## ZnO (film, 2.7e+18 carriers per cm³, 40 nm film on glass by pulsed laser deposition, Hall, 298 K)
Measured results
electron mobility: 4.4 cm²/(V s)

## GaAs0.5Sb0.5 (film, 8e+15 carriers per cm³, n-type, lattice matched to InP, 298 K)
Measured results
electron mobility: 3800 cm²/(V s)